{"formula": "YBa2Cu4O8 (Cmmm, Y-124, Cu2-O1 site pair, for Cu-O)", "source": "experimental", "bond length [Å]": 2.276}